When P (red, 298 K) is measured, the heat capacity is 5.1 cal/(mol K). When SnSe (orthorhombic, 300 K) is measured, the heat capacity is 13 cal/(mol K). When PbCl2 (290.7 K) is measured, the heat capacity is 18 cal/(mol K). Researchers measured USb2 (P4/nmm, Cu2Sb type, 300 K) and found that its heat capacity is 19 cal/(mol K). When FeS (pyrrhotite, iron-rich, 298 K) is measured, the heat capacity is 12 cal/(mol K). Researchers measured Li2Al2Si4O12 (spodumene, 298 K) and found that its heat capacity is 76 cal/(mol K). Researchers measured CaSO4(H2O)2 (constant value given for the temperature range, 282 to 373 K) and found that its heat capacity is 47 cal/(mol K). Researchers measured AlI3 (298 K) and found that its heat capacity is 24 cal/(mol K). When Mg(NO3)2 (298 K) is measured, the heat capacity is 34 cal/(mol K). When LiAlSi2O6 (α spodumene, 298 K) is measured, the heat capacity is 38 cal/(mol K). When UO2.667 (α, 298.15 K) is measured, the heat capacity is 19 cal/(mol K). Researchers measured Cd (α, 298 K) and found that its heat capacity is 6.2 cal/(mol K).